{"formula": "BaMgF4 (isothermal, 293 K)", "source": "experimental", "piezoelectric coefficient d13 [pC/N]": -4.2}